Q: What thermal conductivity has been measured for Mn (194 K)?
A: 7 W/(m K).

Q: What thermal conductivity has been measured for CrN (fcc, 293 K)?
A: 11.7 W/(m K).